Reported measurements

In the laboratory, MgO (ceramic, 99.5% pure, 98% dense, recommended values, 1000 K) shows a thermal conductivity of 0.097 W/(cm K).